| composition | effective paramagnetic moment [μB], experimental |
|---|---|
| NdOs4Sb12 (Im-3, filled skutterudite, Curie-Weiss fit above about 50 K, for Nd) | 3.84 |
| UPt (approximate, high-temperature linear portion, compositions near UPt, for U, 70 to 300 K) | 2.7 |
| CeRu2Si2 (for Ce) | 2.27 |
| NdRu4P12 (Im-3, filled skutterudite, for Nd) | 3.68 |